Table 7. Gap of some solids
Material	E_g (eV)
CeRu₄As₁₂	0.1
CePt₅	0
CePtSi₃	0
CeNi₂Ge₂	0